Experimental results

composition, source, elastic constant C33 [GPa]
"SiC (α, 298 K)", experimental, 564